formula	highest zone-centre phonon (experimental) [cm⁻¹]
AlN (P63mc, wurtzite, E1(LO), zero-pressure value of linear fit)	910.1
YTaO4 (powder, M' (modified monoclinic), Raman-active modes only)	818
SiO2 (α-quartz, A2 LO mode)	1240
SrF2 (Fm-3m, fluorite, F1u LO mode)	391
GaN (P63mc, wurtzite, E1 LO)	743
ZnO (P63mc, wurtzite, E1 LO)	591
EuB6 (Pm-3m, A1g, highest of the Raman-active modes, 300 K)	1238
HfSe3 (Ag mode, 298 K)	296
GeO2 (P42/mnm, rutile, B2g, Raman)	870
GaAs (F-43m, zincblende, LO)	292
ZnGa2S4 (B (LO) mode)	399